Measured properties

FeBr2 (crystal I, 298.15 K) was studied experimentally, and its heat capacity equals 80.232 J/(mol K). Sn (white tin, 293 K) was studied experimentally, and its heat capacity equals 26.8 J/(mol K). C (graphite, 293 K) was studied experimentally, and its heat capacity equals 8.549 J/(mol K). As measured, MgO (Fm-3m, rock salt, 293 K) is found to have a heat capacity of 37 J/(mol K). ZrB2 (298 K) was studied experimentally, and its heat capacity equals 48.4 J/(mol K). As measured, K (Im-3m, bcc, 298 K) is found to have a heat capacity of 29.4 J/(mol K). Li (298 K) was studied experimentally, and its heat capacity equals 24.74 J/(mol K). AgCl (291 K) was studied experimentally, and its heat capacity equals 54 J/(mol K).